Reported measurements

According to lab measurements, GaP (polycrystal, bulk density) has a density of 4.1 g/cm³.
According to lab measurements, Cu2BaGeSe4 (trigonal, from X-ray cell) has a density of 5.5 g/cm³.
According to lab measurements, LaB6 (cubic) has a density of 4.7 g/cm³.
In the laboratory, Pr (given as specific gravity, 293 K) shows a density of 6.8 g/cm³.
In the laboratory, Na2UO4 shows a density of 5.5 g/cm³.
In the laboratory, K14Al14Si14O56(H2O)28 (zeolite H (K-I), hexagonal) shows a density of 2.2 g/cm³.
In the laboratory, FePtCl6(H2O)6 (given as specific gravity) shows a density of 2.7 g/cm³.
According to lab measurements, ZrC0.870 (ceramic, theoretical density, fully dense) has a density of 6.5 g/cm³.
In the laboratory, NaCa2Al5Si5O20(H2O)6 (thomsonite, natural, Old Kilpatrick, near-ideal composition) shows a density of 2.4 g/cm³.
In the laboratory, Mo2B (I4/mcm) shows a density of 9.2 g/cm³.
According to lab measurements, Ru2Si has a density of 9.7 g/cm³.
According to lab measurements, Na6Mg2(CrO4)(CO3)4 has a density of 2.5 g/cm³.
In the laboratory, PbTe (Fm-3m, altaite, natural mineral) shows a density of 8.2 g/cm³.
In the laboratory, NdN shows a density of 7.7 g/cm³.
According to lab measurements, YS (cubic) has a density of 4.9 g/cm³.
In the laboratory, RbIO4 (289 K) shows a density of 3.9 g/cm³.
In the laboratory, BaFe12O19 (P63/mmc, M-type hexagonal, theoretical (X-ray) density) shows a density of 5.3 g/cm³.
In the laboratory, SiO2 (high quartz (hexagonal), phase stable at 573-870 C) shows a density of 2.5 g/cm³.
According to lab measurements, Mo2C (β) has a density of 9.2 g/cm³.
In the laboratory, Sr(NO3)2 (cubic, directly measured density) shows a density of 3 g/cm³.
According to lab measurements, Ba(Tm0.5Pa0.5)O3 (perovskite-type) has a density of 7.8 g/cm³.
In the laboratory, SiO2 (amorphous, film, LPCVD from diethylsilane, slightly oxygen rich, contains hydrogen, 298 K) shows a density of 2.2 g/cm³.
According to lab measurements, Al2O3 (R-3c, corundum, 293 K) has a density of 3.9 g/cm³.
According to lab measurements, PbS (cubic) has a density of 7.6 g/cm³.
According to lab measurements, Zr (hexagonal, 298 K) has a density of 6.5 g/cm³.
According to lab measurements, Na (specific gravity, water at 0 C = 1) has a density of 0.97 g/cm³.
According to lab measurements, MgO (periclase, cubic) has a density of 3.6 g/cm³.
According to lab measurements, KClO3 (from specific gravity, 293 K) has a density of 2.3 g/cm³.
In the laboratory, PbU2Se5 (orthorhombic, experimental density) shows a density of 8.7 g/cm³.
In the laboratory, CaB2O4(H2O)2 (P21/c, uralborite) shows a density of 2.6 g/cm³.
In the laboratory, Sn (given as relative density, 293 K) shows a density of 7.3 g/cm³.
In the laboratory, Al (hard drawn, 298 K) shows a density of 2.7 g/cm³.